Measured properties

## BaMgF4 (isothermal, 293 K)
Measured results
piezoelectric coefficient d13: -4.2 pC/N